Experiment gives Pu5Ru3 (I4/mcm, W5Si3 type, for Ru-Ru) a bond length of 2.9 Å. Experiment gives RuAs2 (Pnnm, marcasite/loellingite type, for As-As, 298 K) a bond length of 2.5 Å. Experiment gives (H3O)2TcBr6 (for Tc-Br) a bond length of 2.5 Å. Experiment gives Ca2Al2SiO7 (P-421m, melilite, mean of 8 distances, for Ca-O) a bond length of 2.6 Å. Experiment gives SrPb3 (tetragonally distorted Cu3Au type, shorter of two Pb-Pb distances, for Pb-Pb) a bond length of 3.5 Å. Experiment gives LuFeO3 (Pnma, shortest rare earth-O distance, for Lu-O) a bond length of 2.2 Å. Experiment gives P4N4F8 (monoclinic, for P-N) a bond length of 1.5 Å. Experiment gives TiSb (P63/mmc, NiAs type, for Ti-Sb) a bond length of 2.8 Å. Experiments find that GeAs (C2/m, SiAs type, shorter of two distances, for Ge-Ge) has a bond length of 2.4 Å. Experiments find that FeCO3 (R-3c, siderite, for Fe-O) has a bond length of 2.1 Å. Experiment gives Cu2O (for Cu-O) a bond length of 1.8 Å. Experiment gives Ba2CuO2Cl (R-3m, for Cu-O) a bond length of 1.8 Å.